Reported measurements

| composition | elastic constant C12 [GPa], lab-measured |
|---|---|
| BeO (hexagonal) | 126.5 |
| Sc (hexagonal, 298 K) | 39.7 |
| PbS (298 K) | 28.9 |
| NH3SO3 (orthorhombic, 293 K) | 15.99 |
| Ag3SbS3 (R3c, pyrargyrite) | 26.3 |
| LiNbO3 | 53 |
| CsF (Fm-3m, NaCl structure) | 13.8 |
| Hf (P63/mmc, hcp, contains 4.1 mass% Zr, 173 K) | 75.7 |
| Cu (fcc) | 121 |
| Cu0.9842Ga0.0158 (298 K) | 119.2 |
| CaCO3 (R-3c, calcite, 498 K) | 49.16 |
| Pb | 45.4 |